Si (acceptor (tentative), for cobalt-hydrogen complex CoHx) | measured | defect level below the conduction band 0.17 eV
Si (for interstitial boron-interstitial oxygen pair) | measured | defect level below the conduction band 0.26 eV